Reported measurements

CaCO3 (calcite, isotropic polycrystal average) | measured | longitudinal speed of sound 6.3 km/s
Au0.92Fe0.08 (at 30 MHz, along [110], 77 K) | measured | longitudinal speed of sound 3.5 km/s
MgO (Fm-3m, polycrystal, periclase, 298 K) | measured | longitudinal speed of sound 9.7 km/s
K2CuF4 (tetragonal, Hill average of measured single-crystal constants, 298 K) | measured | longitudinal speed of sound 4.4 km/s
La | measured | longitudinal speed of sound 2.7 km/s
YBa2Cu3O7 (ceramic, sinter-forged, along c, 298 K) | measured | longitudinal speed of sound 3.8 km/s
Yb2O3 (Ia-3, polycrystal, Mn2O3 type, 298 K) | measured | longitudinal speed of sound 5.1 km/s
YB66 (Fm-3c, at 10 MHz, along [100], 300 K) | measured | longitudinal speed of sound 12 km/s